Experimental results

Ga0.922Sb0.078N (P63mc, film, wurtzite) | measured | unit cell a = 3.21 Å, c = 5.23 Å
MnCO3 (R-3c, rhodochrosite) | measured | unit cell a = 4.77 Å, c = 15.67 Å
C8IrF6 (stage I graphite intercalation compound, c-axis repeat distance) | measured | unit cell c = 8.05 Å
TbI3 (hexagonal) | measured | unit cell a = 7.53 Å, c = 20.84 Å